## Dy (α', ferromagnetic moment at about 0 K)
Experimental results
saturation moment per atom: 10 μB

## GdNi2Fe2B (at 7.5 T, 4.2 K)
Experimental results
saturation moment per atom: 0.55 μB

## Pr2Fe14B (4.2 K)
Experimental results
saturation moment per atom: 2.2 μB

## HoZn (Pm-3m, CsCl-structure, 4.2 K)
Experimental results
saturation moment per atom: 4.2 μB

## CuFe2O4
Experimental results
saturation moment per atom: 0.19 μB

## Fe3Sn2 (monoclinic)
Experimental results
saturation moment per atom: 1.3 μB

## CoFe (0 K)
Experimental results
saturation moment per atom: 2.5 μB

## Cu2MnIn (printed as average moment per Mn atom)
Experimental results
saturation moment per atom: 0.9 μB

## BiMnO3 (perovskite, bulk)
Experimental results
saturation moment per atom: 0.72 μB

## Al0.93Cr0.07N (printed per dopant cation)
Experimental results
saturation moment per atom: 0.042 μB

## Ba2Co2Fe12O22 (Y-type hexaferrite)
Experimental results
saturation moment per atom: 0.26 μB

## Dy
Experimental results
saturation moment per atom: 10 μB

## NiMnSb (film, 220 nm thick film, 4.2 K)
Experimental results
saturation moment per atom: 1.3 μB

## Fe0.5Co0.5 (film, layers in FeCo/Mn/FeCo trilayer, saturating field 1 T)
Experimental results
saturation moment per atom: 2.4 μB

## Fe80B20 (amorphous, film, average moment per Fe atom)
Experimental results
saturation moment per atom: 1.5 μB

## Ni2MnIn (L21, spontaneous magnetisation at 4.2 or 5 K)
Experimental results
saturation moment per atom: 1.1 μB

## Sr2FeMoO6 (tetragonal double perovskite, reduced by Fe/Mo antisite defects)
Experimental results
saturation moment per atom: 0.36 μB

## Ti2FeRu2Rh3B2 (P4/mbm, at 7 T, 5 K)
Experimental results
saturation moment per atom: 0.22 μB

## SmIr2 (Fd-3m, cubic Laves)
Experimental results
saturation moment per atom: 0.08 μB

## Ti0.97V0.03O2 (film, oxygen-deficient film, maximum achieved, strongly dependent on fabrication, 298 K)
Experimental results
saturation moment per atom: 0.048 μB

## HoFe11Ti (I4/mmm, ThMn12 type, 4.2 K)
Experimental results
saturation moment per atom: 0.74 μB

## Ni45Co5Mn36.5In13.5 (polycrystal, austenite (A phase), ferromagnetic austenite phase, field-induced from martensite at low temperature)
Experimental results
saturation moment per atom: 1.8 μB

## CoPt (tetragonal, low temperature)
Experimental results
saturation moment per atom: 1.2 μB

## Ni50Mn20Co5Ga25 (martensite, at 9 T, nominal composition, 10 K)
Experimental results
saturation moment per atom: 0.86 μB

## Ni (fcc)
Experimental results
saturation moment per atom: 0.61 μB

## EuO (Fm-3m, NaCl type)
Experimental results
saturation moment per atom: 3.5 μB

## Ni0.959Zn0.041 (extrapolated to 0 K)
Experimental results
saturation moment per atom: 0.52 μB

## Ba3Mg2Fe24O41 (Z-type, 0 K)
Experimental results
saturation moment per atom: 0.34 μB

## YbFeO3 (orthoferrite, weak ferromagnetic moment of canted antiferromagnet)
Experimental results
saturation moment per atom: 0.009 μB

## Mn2VAl (Fm-3m, L2_1 Heusler)
Experimental results
saturation moment per atom: 0.5 μB

## Nd0.5Gd1.5Fe16CoN2.9 (R-3m, powder, Th2Zn17 type, 300 K)
Experimental results
saturation moment per atom: 1.5 μB

## Pr2Co12Si2B (4.2 K)
Experimental results
saturation moment per atom: 0.84 μB